RbCoCl3(H2O)2 | measured | magnetic order antiferromagnetic
Y0.976Gd0.024 | measured | magnetic order antiferromagnetic
CaMn2O4 (Pbcm, marokite) | measured | magnetic order antiferromagnetic
DyFeSi (P4/nmm, PbFCl type) | measured | magnetic order ferromagnetic
Ni0.8Fe0.2 (fcc) | measured | magnetic order ferromagnetic
Mn3La2(NO3)12(H2O)24 | measured | magnetic order antiferromagnetic
BaTi2Fe4O11 (R-type hexaferrite) | measured | magnetic order ferrimagnetic
BiFeO3 (G-type, incommensurate, weak canting) | measured | magnetic order antiferromagnetic
BiFeO3 (R3c, rhombohedrally distorted perovskite, with parasitic weak magnetism) | measured | magnetic order antiferromagnetic
CrSBr (unstrained, zero field) | measured | magnetic order antiferromagnetic
Mn79.5Fe15.6Cu4.9 | measured | magnetic order antiferromagnetic
PuFe2 (Laves phase) | measured | magnetic order ferromagnetic